PtTe has no band gap: it is a metal. Platinous sulfide (PtS) is a semiconductor whose band gap is about 0.64 eV. PtGa2 is a metallic conductor, and has no band gap. PtCo is a metal, with no band gap.